Laboratory data

Mg2SiO4 (forsterite, Cr-doped laser crystal) by measurement -> thermal conductivity 4.7 W/(m K)
B4C by measurement -> thermal conductivity 17 W/(m K)
AlN (ceramic, substrate-grade ceramic) by measurement -> thermal conductivity 180 W/(m K)
ThO2 (listed density 9110 kg/m3, 2000 K) by measurement -> thermal conductivity 2.5 W/(m K)
Pb (rounded value) by measurement -> thermal conductivity 35 W/(m K)
U (Cmcm, α, 298 K) by measurement -> thermal conductivity 25 W/(m K)
Be (300 K) by measurement -> thermal conductivity 182 W/(m K)
Os (400 K) by measurement -> thermal conductivity 87 W/(m K)
Gd3Sc2Al3O12 (298 K) by measurement -> thermal conductivity 4.76 W/(m K)
W (273 to 373 K) by measurement -> thermal conductivity 166.2 W/(m K)
SiO2 (amorphous, vitreous, 773 K) by measurement -> thermal conductivity 2.1 W/(m K)
TiN (typical recommended value, 373 K) by measurement -> thermal conductivity 23 W/(m K)
ZnO (hexagonal, mean over a and c axes, impurities below 2.5e18 cm-3, 300 K) by measurement -> thermal conductivity 54 W/(m K)
KBr (polycrystal, pressed at 8000 atm, 273 K) by measurement -> thermal conductivity 3.8 W/(m K)
CaF2 (fluorite, 366 K) by measurement -> thermal conductivity 7.56 W/(m K)
Sn (β, 373 K) by measurement -> thermal conductivity 60.7 W/(m K)
Fe (α, 298 K) by measurement -> thermal conductivity 72 W/(m K)
MgF2 (along c, 300 K) by measurement -> thermal conductivity 21 W/(m K)
VN (cubic) by measurement -> thermal conductivity 5.2 W/(m K)
Al2O3 (ceramic, typical value) by measurement -> thermal conductivity 30 W/(m K)
Nb (973 K) by measurement -> thermal conductivity 60 W/(m K)
Pt (Fm-3m, fcc, 273 K) by measurement -> thermal conductivity 69 W/(m K)
PbS (1.5e+17 carriers per cm³, natural sample, carriers at 300 K, 150 K) by measurement -> thermal conductivity 3.9 W/(m K)
TiN (1773 K) by measurement -> thermal conductivity 28 W/(m K)
Mo (99.9% purity, 373 K) by measurement -> thermal conductivity 138 W/(m K)
Al (approximate) by measurement -> thermal conductivity 235 W/(m K)
Cu (RRR=50, 200 K) by measurement -> thermal conductivity 400.1 W/(m K)
MgO (1273 K) by measurement -> thermal conductivity 7.3 W/(m K)
C (diamond, type I, 473 K) by measurement -> thermal conductivity 300 W/(m K)
Al (99.999% purity (5N), 80 K) by measurement -> thermal conductivity 401 W/(m K)
BeO (ceramic, density 2.90 g/cm3, not fully dense) by measurement -> thermal conductivity 250 W/(m K)
Cu0.6Ni0.4 (300 K) by measurement -> thermal conductivity 30 W/(m K)